Measured properties

compound	Vickers hardness (experimental) [kgf/mm²]
Au (high purity, annealed)	22
TiN (Fm-3m, B1, HV 0.1)	2450
V (polycrystal, iodide-reduced, recrystallised, 99.95% pure)	55
ZnO (zincite, perpendicular to cleavage)	154
Pt0.826Rh0.174 (10 wt% Rh, 293 K)	90
Pb	6
CaSO4(H2O)2 (gypsum)	68
Y (load-independent (flat part of load-hardness curve))	88